- La (β): superconducting temperature (measured) 5.9 K